formula & method & thermal conductivity [W/(m K)] \\
\hline
CaF2 (Fm-3m, fluorite, 366.5 K) & experiment & 8.4 \\
C (Fd-3m, film, diamond, polycrystalline, microwave plasma CVD) & experiment & 1600 \\
RbCl (polycrystal, pressed at 8,000 atm, 83 K) & experiment & 2.9 \\
Cu0.706Zn0.294 (293 K) & experiment & 107 \\
Mo (103 K) & experiment & 175 \\
CdTe (approximate, 300 K) & experiment & 7.5 \\
SiC (4H, semi-insulating, in the basal plane, 300 K) & experiment & 415 \\
Bi4(SiO4)3 (ceramic, sintered tape) & experiment & 2.82 \\